By experiment, one obtains for Rb3C60 (powder) a superconducting temperature of 29 K.

Measurements on Ti0.74Nb0.25Re0.01 (annealed 1100 C, quenched, cold drawn 99.9%) yield a superconducting temperature of 7.2 K.

Measurements on Nb0.503N0.497 (49.7 at.% N, nitrided layer on Nb rod) yield a superconducting temperature of 15.1 K.

Measurements on Nb3Pd2 (I-43m, A12 (chi phase)) yield a superconducting temperature of 2.47 K.

Measurements on CoU6 (MnU6 type) yield a superconducting temperature of 2.29 K.

By experiment, one obtains for Cd2Re2O7 (Fd-3m, pyrochlore) a superconducting temperature of 1 K.

By experiment, one obtains for V (value for pure V) a superconducting temperature of 5.13 K.

Measurements on In (amorphous) yield a superconducting temperature of 5.6 K.

Measurements on Ge2Y (Cc (tetragonal)) yield a superconducting temperature of 3.8 K.

Measurements on Pd5As2 (hexagonal) yield a superconducting temperature of 0.46 K.

Measurements on Ti0.81Mo0.19 (β) yield a superconducting temperature of 4 K.

By experiment, one obtains for La0.87Sr0.13OFeAs a superconducting temperature of 25 K.

Measurements on Tl2Ba2CaCu2O8 (2212, ideal formula) yield a superconducting temperature of 110 K.

Measurements on Bi2Sr2Ca2Cu3O10 (2223) yield a superconducting temperature of 105 K.

By experiment, one obtains for RbCs2C60 (cubic) a superconducting temperature of 33 K.

By experiment, one obtains for TlBa2Ca3Cu4O11 (P4/mmm, 1234, simple tetragonal) a superconducting temperature of 122.1 K.